Values from experiment

formula	ferroelectric Curie temperature (lab-measured) [°C]
Pb2ScTaO6 (perovskite)	26
BaTiO3 (cubic to tetragonal P4mm)	120
BaTiO3 (ceramic, 3 at.% Li-doped, at 100 kHz, on heating, approximate)	130
Ba0.7Ca0.1Sr0.2Ti0.9Zr0.1O3 (ceramic, perovskite, permittivity maximum at 100 kHz, tetragonal-cubic)	43
Ca0.85Li0.075Ce0.075Bi4Ti4O15 (ceramic, Aurivillius, textured 93%, TGG)	790
Bi0.7Na0.3Mg0.2Ti0.8O3 (film, perovskite, temperature of permittivity maximum at 100 kHz, relaxor-type)	376.3
Co3B7O13I (boracite)	-81
Ba4Sm2Fe2Nb8O30 (tungsten bronze type, approximate)	130
Na0.5Bi4.5Ti4O15 (orthorhombic Aurivillius)	675
((K0.5Na0.5)NbO3)0.92(BaZrO3)0.06((Bi0.5Li0.5)TiO3)0.02 (ceramic, 001-textured, F001 88%)	251
Pb2FeNbO6 (perovskite, relaxor, permittivity maximum)	112
Tl2Cd2(SO4)3 (cubic phase I to monoclinic phase II)	-145